H2O (ice, 268 K) | experimental | elastic constant C13 5.8 GPa
Dy (hexagonal, 298 K) | experimental | elastic constant C13 22 GPa